{"formula": "KH2PO4 (high-temperature tetragonal, for P-O, 293 K)", "source": "lab-measured", "bond length [Å]": 1.538}
{"formula": "NiP3 (Im-3, skutterudite, longer side of pnicogen rectangle, for P-P)", "source": "lab-measured", "bond length [Å]": 2.283}
{"formula": "TaN0.43 (P-31m, powder, β-Ta2N, for Ta-N)", "source": "lab-measured", "bond length [Å]": 2.15}
{"formula": "Co2Ge4Tb3 (C2/m, for Co-Ge)", "source": "lab-measured", "bond length [Å]": 2.358}
{"formula": "NdBi (Fm-3m, NaCl type (B1), for Nd-Bi)", "source": "lab-measured", "bond length [Å]": 3.21}
{"formula": "PdSb2 (Pa-3, pyrite type, for Pd-Sb, 298 K)", "source": "lab-measured", "bond length [Å]": 2.671}
{"formula": "BaIrO3 (C2/m, 5H, Ir2-Ir3 within face-sharing dimer, for Ir-Ir, 298 K)", "source": "lab-measured", "bond length [Å]": 2.735}
{"formula": "Y3Al5O12 (Ia-3d, garnet, longer four of eight Y-O bonds, for Y-O)", "source": "lab-measured", "bond length [Å]": 2.437}
{"formula": "GaCl3 (P-1, GaCl3 type, triclinic, terminal Cl, for Ga-Cl)", "source": "lab-measured", "bond length [Å]": 2.06}
{"formula": "Cr2O3 (R-3c, eskolaite, shorter of two distances, for Cr-O)", "source": "lab-measured", "bond length [Å]": 1.97}
{"formula": "TlSbO3 (for Tl-O)", "source": "lab-measured", "bond length [Å]": 2.54}
{"formula": "MoSe2 (P63/mmc, C7 type, for Mo-Se)", "source": "lab-measured", "bond length [Å]": 2.527}